Reported measurements

compound, source, refractive index
"MnCl2(H2O)2 (at 589 nm, middle principal value, 298 K)", measured, 1.6
"Sr(OH)2(H2O)8 (at 589 nm, tetragonal)", measured, 1.5
"MnS2 (at 671 nm, hauerite)", measured, 2.7
"Na3PO4NaBO2(H2O)18 (at 589 nm, greatest principal value)", measured, 1.5